As measured, UPTe (I4/mmm, UGeTe type, for U) is found to have an ordered moment of 1.4 μB.

PrMnSi2 (Cmcm, TbFeSi2 type, for Pr) was studied experimentally, and its ordered moment equals 2.04 μB.

Er (basal-plane component, cone helical phase, for Er, in the basal plane) was studied experimentally, and its ordered moment equals 4.3 μB.

As measured, Mn2Sb (site I, for Mn) is found to have an ordered moment of 2.1 μB.

Mn3O4 (I41/amd, hausmannite, octahedral B' site, for Mn, 4.7 K) was studied experimentally, and its ordered moment equals 3.25 μB.

As measured, NaVSe2 (powder, monoclinic, distorted type II, for V, along b) is found to have an ordered moment of 0.9 μB.

FeRh (Pm-3m, CsCl type, antiferromagnetic state, low temperature, near-equiatomic, for Fe) was studied experimentally, and its ordered moment equals 3.3 μB.

As measured, Na2CoAlF7 (for Co, 1.6 K) is found to have an ordered moment of 1.9 μB.

As measured, NpBe13 (Fm-3c, NaZn13 type, first of two moments, noncollinear, for Np) is found to have an ordered moment of 1.16 μB.

Ni2MnGa (Fm-3m, L2_1, for Mn) was studied experimentally, and its ordered moment equals 3.86 μB.

As measured, Mn (I-43m, α, site IV, noncollinear structure, for Mn) is found to have an ordered moment of 0.25 μB.

KFeS2 (C2/c, moment 13 deg from chain axis, for Fe) was studied experimentally, and its ordered moment equals 2.43 μB.